K2SiO3 by measurement -> melting point 966 °C
Tl4SCl4 by measurement -> melting point 440 °C
Mo3Si (Pm-3n, A15) by measurement -> melting point 2025 °C
Ge (fcc) by measurement -> melting point 936 °C
MgZn2 (congruent) by measurement -> melting point 590 °C
Cs by measurement -> melting point 26 °C
CsSnPS4 (congruent) by measurement -> melting point 536 °C
LaF3 (P-3c1) by measurement -> melting point 1490 °C
SiO2 (cristobalite) by measurement -> melting point 1705 °C
ZrBe2 (incongruent) by measurement -> melting point 1235 °C
TmBr3 by measurement -> melting point 955 °C
Na2K3Zr5F25 (congruent) by measurement -> melting point 432 °C